Laboratory data

Experiments find that Fe2O3 (R-3c, α, corundum, approximate) has a band gap of 2.2 eV.

Experiment gives CdP4 (monoclinic) a band gap of 1.0 eV.

Experiments find that PbS (0 K) has a band gap of 0.29 eV.

Experiments find that Ag3SbS3 (thermal gap from intrinsic conductivity, conductivity vs temperature) has a band gap of 1.77 eV.

Experiment gives MoTe2 (P63/mmc, 2H, indirect, bulk) a band gap of 1.0 eV.

Experiments find that AgAlS2 (chalcopyrite) has a band gap of 3.13 eV.

Experiment gives AgCl (Fm-3m, rock salt, indirect) a band gap of 3.25 eV.

Experiments find that Tl0.99Ag0.01InSe2 (indirect) has a band gap of 1.2 eV.

Experiment gives Bi2Te3 (hexagonal, 300 K) a band gap of 0.15 eV.

Experiments find that Al0.48In0.52As (F-43m, zincblende, lattice-matched to InP) has a band gap of 1.45 eV.

Experiment gives C (Fd-3m, diamond, 300 K) a band gap of 5.43 eV.

Experiment gives CdTe (direct, 298 K) a band gap of 1.48 eV.

Experiments find that GaAs (direct, absorption edge) has a band gap of 1.4 eV.

Experiment gives Ti2O3 (α, approximate value) a band gap of 0.1 eV.

Experiment gives ZnIn2S4 a band gap of 2.29 eV.

Experiment gives Fe2O3 (ceramic, α, thermal gap from intrinsic conduction above 1000 °C, approximate, high-temperature electrical conductivity) a band gap of 2.0 eV.

Experiments find that BN (cubic) has a band gap of 6.4 eV.

Experiments find that K2Ti6O13 (powder) has a band gap of 3.5 eV.

Experiment gives Cu2Te (hexagonal, direct, uncertain, 300 K) a band gap of 1.1 eV.

Experiment gives GaAs (F-43m, zincblende, direct, 300 K) a band gap of 1.43 eV.

Experiments find that Ga2O3 has a band gap of 4.4 eV.

Experiments find that Cs2TiI2Br4 has a band gap of 1.38 eV.

Experiments find that InAs (zero-temperature value, 0 K) has a band gap of 0.44 eV.

Experiment gives GaP (indirect, X-Γ, 0 K) a band gap of 2.34 eV.